Reported measurements

UPt3 (P63/mmc, hexagonal close-packed) by measurement -> unit cell a = 5.8 Å, c = 4.9 Å
Mn77Fe4Si19 (K) by measurement -> unit cell a = 13.36 Å, b = 11.64 Å, c = 8.73 Å
CaMoO4 (I41/a, powder, scheelite, 623 K) by measurement -> unit cell a = 5.24 Å, c = 11.49 Å
RbFeBP2O8(OH) (monoclinic) by measurement -> unit cell a = 9.36 Å, b = 8.34 Å, c = 9.57 Å